V0.85Nb0.15 (intrinsic diffusion coefficient, for Nb, 1677 to 2023 K) | experimental | activation energy of diffusion 66.4 kcal/mol
Ni (for W, 1373 to 1568 K) | experimental | activation energy of diffusion 71.5 kcal/mol
Cu0.95Zn0.05 (chemical diffusion, for Zn, 1053 to 1188 K) | experimental | activation energy of diffusion 40 kcal/mol
ZrC (for C, 2073 to 2573 K) | experimental | activation energy of diffusion 91.5 kcal/mol